Reported measurements

| formula | density [g/cm³], experimental |
|---|---|
| Tl3AsS3 (R3m, ellisite, synthetic) | 7.1 |